Reported measurements

Experiments find that Al (commercial purity, grade L1) has a thermal conductivity of 217.7 W/(m K).

Experiment gives Fe (solid at the melting point) a thermal conductivity of 34 W/(m K).

Experiment gives Cu (solid near melting point) a thermal conductivity of 342 W/(m K).

Experiments find that Y2O3 (polycrystal, cubic, 300 K) has a thermal conductivity of 14 W/(m K).

Experiment gives SiC a thermal conductivity of 420 W/(m K).

Experiments find that Cd (P63/mmc, close-packed hexagonal, 500 K) has a thermal conductivity of 92 W/(m K).

Experiments find that NaF (solid at melting point, 1268 K) has a thermal conductivity of 4.35 W/(m K).

Experiments find that Dy (polycrystal, hexagonal, 298 K) has a thermal conductivity of 10.1 W/(m K).